composition, source, superconducting temperature [K]
"Nb3Au (Pm-3n, A15, ordered state)", measured, 11
"Cu2Ba2Ca2Cu3O10 (Cu-2223, highest reported, nominal oxygen content)", measured, 67
"Pd0.55Cu0.45H0.7 (optimum H content, H/metal approximate)", measured, 17
"ZnMo5S6 (upper end of transition, lower end 2.91 K)", measured, 3.1
"FeSe (P4/nmm, β, PbO type, bulk)", measured, 8
"Cu2.1Mo6S8 (film, sputtered film)", measured, 9.8
"TlBa2Ca3Cu4O11 (Tl1234, primitive tetragonal, maximum Tc of the compound)", measured, 122
Mo2B, measured, 5.9
"SmBa2Cu3O6.98 (Pmmm, orthorhombic)", measured, 94
TaC0.958, measured, 7.5
"PbSr2Y0.63Ca0.37Cu2O7 (film, 1212, onset, quenched from 815 C, oxygen content nominal)", measured, 65
"Re3V (P42/mnm, D8b)", measured, 6.3